CdS (P63mc, wurtzite, constant strain, along a) | measured | static permittivity 9.02
LiNbO3 (point group 3m, along c) | measured | static permittivity 28
La2O3 (approximate, 298 K) | measured | static permittivity 24
SiO2 (quartz, slowly varying field, along c) | measured | static permittivity 4.55
CsH3(SeO3)2 (component eps11, at 100 kHz, 273 K) | measured | static permittivity 80
H2O (P63/mmc, ice Ih, 253 K) | measured | static permittivity 97.5
BaTiO3 (ceramic, approximate, undoped, coarse-grained, average grain size above 20 um, 298 K) | measured | static permittivity 1500
B (R-3m, β-rhombohedral) | measured | static permittivity 10.6
Pb0.93Sn0.07Se (Fm-3m, NaCl type, 300 K) | measured | static permittivity 227
Nb2O5 (film, reactively sputtered, 100-200 nm thick) | measured | static permittivity 38
SiO2 (amorphous, fused silica, at 1 MHz and 3 GHz) | measured | static permittivity 3.78
CoNb2O6 (component eps22, at 5-500 kHz, along b, 298 K) | measured | static permittivity 21.4
BaTiO3 (ferroelectric perovskite, 4mm, clamped (constant strain), along c) | measured | static permittivity 100
PbSnO3 (ceramic, at 1 MHz, 293 K) | measured | static permittivity 12
Ba0.9Bi0.05Na0.05TiO3 (ceramic, at 1 kHz, 298 K) | measured | static permittivity 1468
(Ba0.85Ca0.15)(Ti0.9Zr0.1)O3 (ceramic, poled, sintered at 1500 C) | measured | static permittivity 2892